Reported measurements

compound & method & band gap [eV] \\
\hline
Ga0.5In0.5P (F-43m, film, disordered zincblende, direct, residual disordered regions in partially ordered film, electroreflectance, 15 K) & experiment & 1.98 \\
C (Fd-3m, diamond, indirect, extrapolated to 0 K, 0 K) & experiment & 5.49 \\
Zn0.88Mn0.12Te (photomodulated reflectance) & experiment & 2.31 \\
GaP0.5As0.5 (film, indirect, single-crystal epitaxial film, optical measurement, 300 K) & experiment & 2.0 \\
Nb6I11 (approximate value) & experiment & 0.4 \\
P (film, black phosphorus) & experiment & 0.3 \\
AlP (indirect, 300 K) & experiment & 2.41 \\
LiNbO3 & experiment & 3.2 \\
CuInSe2 (I-42d, chalcopyrite, 300 K) & experiment & 1.01 \\
AlAs (F-43m, zincblende, 0 K) & experiment & 2.23 \\
CdTe (direct, E0 gap, 80 K) & experiment & 1.58 \\
GaAs (direct, epitaxial, electroreflectivity, 300 K) & experiment & 1.43 \\